Reported measurements

composition, source, activation energy of diffusion [eV]
"Al (Fm-3m, fcc, for Al)", lab-measured, 1.39
"GaAs (apparent activation energy, for O)", lab-measured, 1.1
"Si (for Ge, 1373 to 1573 K)", lab-measured, 5.08
"SiO2 (amorphous, fused silica, molecular oxygen diffusion, per molecule, for O2)", lab-measured, 1.18
InAs (for Hg), lab-measured, 1.32
Y2O3 (for H), lab-measured, 1.7
SiO2 (for B), lab-measured, 3.56
"NiS (for S, along c, 1073 to 1153 K)", lab-measured, 2.89
Pb0.916Sn0.084 (for Ag), lab-measured, 0.58
"Nd2O3 (for O, 973 to 1273 K)", lab-measured, 1.34
"Si (polycrystal, intragrain diffusion, B-doped, for H)", lab-measured, 0.56
"H2 (solid, self-diffusion, 0.22-0.75% ortho (J=1), for H2, 10 to 14 K)", lab-measured, 0.0172